Experiments find that Si (solid at the melting point, 1693 K) has a thermal conductivity of 0.21 W/(cm K).

Experiments find that KH2PO4 (tetragonal, along a, 253 K) has a thermal conductivity of 0.0186 W/(cm K).

Experiment gives BN (vapour-deposited, anisotropic, in the basal plane, 373 K) a thermal conductivity of 0.628 W/(cm K).

Experiment gives (Al2O3)1.74(GeO2) (ceramic, germanium mullite, 1073 K) a thermal conductivity of 0.019 W/(cm K).

Experiment gives Pt (fcc) a thermal conductivity of 0.72 W/(cm K).

Experiment gives Ho (along c, 298 K) a thermal conductivity of 0.22 W/(cm K).

Experiments find that Si (doped, electrical conductivity 500 S/cm, 298 K) has a thermal conductivity of 1.133 W/(cm K).

Experiments find that ZrC has a thermal conductivity of 0.21 W/(cm K).

Experiment gives Ti (high-purity, 100 K) a thermal conductivity of 0.305 W/(cm K).

Experiments find that ZnFe2O4 (ceramic, sintered at 1300 C, 95 K) has a thermal conductivity of 0.0397 W/(cm K).

Experiments find that HgTe has a thermal conductivity of 0.03 W/(cm K).

Experiment gives KBr (amalgam contact, 78.2 K) a thermal conductivity of 0.142 W/(cm K).

Experiment gives Pd (face-centered cubic, 298 K) a thermal conductivity of 0.718 W/(cm K).

Experiments find that Ni (at 273 or 293 K) has a thermal conductivity of 0.9 W/(cm K).

Experiments find that CaF2 (289 K) has a thermal conductivity of 0.0985 W/(cm K).

Experiments find that W (Im-3m, bcc, 273 K) has a thermal conductivity of 1.66 W/(cm K).